Laboratory data

In the laboratory, Na2ZnCrF7 (orthorhombic weberite type, 298 K) shows a unit cell of a = 7.315 Å, b = 10.336 Å, c = 7.299 Å. In the laboratory, Cu (Fm-3m, fcc, precise measurement) shows a unit cell of a = 3.615 Å. In the laboratory, CrSb2 (loellingite) shows a unit cell of b = 6.874 Å. According to lab measurements, U(In0.5As0.5)Ni4 (F-43m, UNi5 type) has a unit cell of a = 6.81 Å. In the laboratory, Rh4Si5 (Rh4Si5 type) shows a unit cell of a = 12.305 Å, b = 3.495 Å, c = 5.915 Å. According to lab measurements, GdSi2 (GdSi2 type, along a) has a unit cell of a = 4.09 Å. In the laboratory, Y0.99Ni5.01 shows a unit cell of a = 4.882 Å, c = 3.959 Å. According to lab measurements, WP (MnP type) has a unit cell of a = 5.734 Å, b = 3.249 Å, c = 6.222 Å. According to lab measurements, YBa2(Cu0.983Fe0.017)3O7 (orthorhombic, nominal Fe content, 298 K) has a unit cell of a = 3.85 Å, b = 3.88 Å, c = 11.67 Å. According to lab measurements, Cs2AgPrCl6 (Fm-3m, elpasolite (cubic K2NaAlF6 type)) has a unit cell of a = 10.878 Å. In the laboratory, MgCl2(H2O)6 (MgCl2·6H2O type, monoclinic, 296 K) shows a unit cell of a = 9.9 Å, b = 7.15 Å, c = 6.1 Å. According to lab measurements, Mg3Zn2Cu2Al2 (hexagonal) has a unit cell of a = 5.14 Å, c = 8.41 Å. In the laboratory, Cu2SiS3 (L.T., 298 K) shows a unit cell of a = 5.29 Å, c = 10.156 Å. In the laboratory, NH4AlSi3O8(H2O)0.5 (buddingtonite) shows a unit cell of a = 8.571 Å, b = 13.032 Å, c = 7.187 Å. According to lab measurements, Tl2H2P2O7 has a unit cell of a = 17.896 Å, b = 7.094 Å, c = 14.698 Å. According to lab measurements, Tm2Co3Ga9 (Y2Co3Ga9 type) has a unit cell of a = 12.688 Å, b = 7.326 Å, c = 9.359 Å. In the laboratory, SmNi3MnB (P6/mmm, 298 K) shows a unit cell of a = 5.12 Å, c = 6.969 Å. In the laboratory, Ce(NO3)3(H2O)6 shows a unit cell of a = 8.905 Å, b = 10.683 Å, c = 6.618 Å. According to lab measurements, Zn0.98V0.02O (P63mc, powder, wurtzite) has a unit cell of c = 5.206 Å. In the laboratory, U3O7 (β (tetragonal)) shows a unit cell of c = 5.556 Å. In the laboratory, Ag2HgGeS4 (orthorhombic) shows a unit cell of b = 6.868 Å. In the laboratory, CuDy3SiSe7 (hexagonal) shows a unit cell of a = 10.382 Å. According to lab measurements, VO2 (I4/mmm, C, tetragonal) has a unit cell of a = 3.721 Å. According to lab measurements, Ca4MgB12As2O28(H2O)18 (teruggite) has a unit cell of c = 6.25 Å.